Values from experiment

[experimental] Pb (I, to phase II, 298 K): transition pressure = 13 GPa
[experimental] HgO (Pnma, orthorhombic, to tetragonal I4/mmm HgO-II): transition pressure = 12 GPa